Values from experiment

[experimental] GaP ((-1-1-1) face, n-type, chemically etched surface, with Au, 300 K): Schottky barrier for electrons = 1.2 eV